Experimental results

K2ZrSi2O7 (khibinskite, synthetic) by measurement -> unit cell a = 19.188 Å, b = 14.072 Å, c = 11.075 Å